Laboratory data

- Ca2Si5N8 (Cc, shortest Ca(1)-N bond, Ca(1)-N(2), for Ca-N): bond length (lab-measured) 2.315 Å
- SrNaP3O9(H2O)3 (terminal O, for P-O): bond length (lab-measured) 1.48 Å
- K (bcc, for K-K, 293 K): bond length (lab-measured) 4.624 Å
- Rb2Pt(CN)4(FHF)0.4 (Pt-Pt spacing along chain, for Pt-Pt): bond length (lab-measured) 2.8 Å
- Zn2HP3O10(H2O)6 (mean over all PO4 tetrahedra, for P-O): bond length (lab-measured) 1.536 Å
- Mg(BH4)2(NH3)2(NH3BH3) (P4bm, tetragonal P4bm, for Mg-B): bond length (lab-measured) 2.3 Å
- MgSiO3 (orthoenstatite, tetrahedron mean, site SiB, for Si-O): bond length (lab-measured) 1.64 Å
- PbTe (cubic, for Pb-Te): bond length (lab-measured) 3.2 Å
- SiO2 (Cc, α-tridymite, Si3 site, mean over SiO4 tetrahedron, for Si-O): bond length (lab-measured) 1.6 Å
- MgNd2TiO6 (P21/c, powder, monoclinic perovskite, shortest of eight distances, for Nd-O): bond length (lab-measured) 2.35 Å
- Nd2SeSiO4 (Pbcm, shortest Nd-O, Nd(2) site, for Nd-O): bond length (lab-measured) 2.456 Å
- Fe5(PO4)3(OH)5 (Cmcm, rockbridgeite, shortest, Fe(3)-O(7), for Fe-O): bond length (lab-measured) 1.92 Å
- CsF (Fm-3m, NaCl type, for Cs-F): bond length (lab-measured) 3 Å
- Hf (P63/mmc, hcp, for Hf-Hf): bond length (lab-measured) 3.14 Å
- AlOOH (for O-H): bond length (lab-measured) 0.99 Å
- Tb3Fe5O12 (Ia-3d, garnet, longer of two R-O distances, for Tb-O, 673 K): bond length (lab-measured) 2.464 Å
- La (Fm-3m, β, fcc, Cu type, for La-La): bond length (lab-measured) 3.75 Å
- Li13Sn5 (P-3m1, shortest, for Li-Sn): bond length (lab-measured) 2.8 Å
- CrSb (P63/mmc, NiAs type, for Cr-Cr): bond length (lab-measured) 2.72 Å
- ZrS3 (P21/m, ZrSe3 type, variant A, chalcogen-chalcogen pair, for S-S): bond length (lab-measured) 2.09 Å
- Ca3UO6 (P21, monoclinic, shortest U-O bond, for U-O): bond length (lab-measured) 2.023 Å
- PCl5 (P4/n, within PCl4+ tetrahedra, for P-Cl): bond length (lab-measured) 1.97 Å
- As (R-3m, for As-As): bond length (lab-measured) 2.5 Å
- FeS (P4/nmm, mackinawite, for Fe-S): bond length (lab-measured) 2.23 Å